Reported measurements

Fe (Im-3m, bcc (α), 293 K) by measurement -> linear thermal expansion coefficient 12.6 10⁻⁶/K